Cr0.0540Fe0.9460 (polycrystal, α, paramagnetic, for Fe) by measurement -> activation energy of diffusion 59.7 kcal/mol
Lu2O3 (chemical diffusion, oxidation of substoichiometric oxide in air, for O) by measurement -> activation energy of diffusion 29.76 kcal/mol